Values from experiment

[measured] Pb (for Pb, 479 to 595 K): diffusion prefactor D0 = 0.69 cm²/s
[measured] NaAl11O17 (β-Al2O3, for Na, in the basal plane, 473 to 673 K): diffusion prefactor D0 = 0.00024 cm²/s
[measured] Tl (β, bcc, for Tl, 513 to 573 K): diffusion prefactor D0 = 0.42 cm²/s
[measured] Fe (for Hf, 1348 to 1613 K): diffusion prefactor D0 = 90000 cm²/s
[measured] NbC0.79 (for Nb, 2500 to 3100 K): diffusion prefactor D0 = 0.11 cm²/s
[measured] KAlSi3O8 (C2/m, orthoclase, natural Or94 grains, cylindrical diffusion model, uncertain by over tenfold, for Rb, along ac plane, 973 to 1073 K): diffusion prefactor D0 = 38 cm²/s
[measured] Mo (polycrystal, for Mo): diffusion prefactor D0 = 4.5 cm²/s
[measured] InSb (polycrystal, for Zn, 663 to 785 K): diffusion prefactor D0 = 1.7e-07 cm²/s
[measured] NaCl (for Ni, 900 to 1020 K): diffusion prefactor D0 = 0.02 cm²/s
[measured] Pd (for H): diffusion prefactor D0 = 0.0054 cm²/s
[measured] Au0.495Cd0.505 (198Au tracer, for Au, 713 to 823 K): diffusion prefactor D0 = 0.12 cm²/s
[measured] Ni (for D, 576 to 967 K): diffusion prefactor D0 = 0.0046 cm²/s